composition	Young's modulus (measured) [GPa]
Sn (approximate)	45
HfNiSn (polycrystal, half-Heusler, hot-pressed)	161.1
Al2O3 (ceramic, dense, grain size 1-2 um, 298 K)	422
Mo2C (β, hcp)	533
TiC (along [111])	429
AlN (P63mc, wurtzite)	374
SiC (F-43m, film, 3C, single-crystal film on Si)	433
SiO2 (quartz)	86
Hf (294 K)	139
B4C (ceramic, commercial ceramic, density 2.50 g/cm3)	460
Al (polycrystal)	70.56
ZrO2 (ceramic, hot isostatically pressed engineering zirconia)	220
Ti (polycrystal, isostatically pressed and sintered powder, 95-98% dense, 298 K)	93.2
Sn	44
MoS2 (monolayer)	270
NiTi (B2 austenite, plateau below 120 nm depth, under oxide surface layer)	71
Ni (film, average in polycrystalline thin film)	200
Pt (commercially pure, 298 K)	171
Cu0.805Zn0.195 (α (fcc), 80-20 brass by weight, annealed, 293 K)	121
Si3N4 (ceramic, alpha/beta phase ratio 40/60, field-assisted sintered)	322
(ZrO2)0.97(Y2O3)0.03 (ceramic, tetragonal, static modulus, TZP ceramic 2, 298 K)	205
Cu (electrolytic tough pitch C11000, 298 K)	115
Al85Y10Ni5 (amorphous, 298 K)	62.8
Ba8Ga16Ge30 (298 K)	104